Table 4. Band-gap energy of some solids
Material	E_g (eV)
diiron trioxide (Fe2O3)	2.2
Sr3Ti2O7	3.2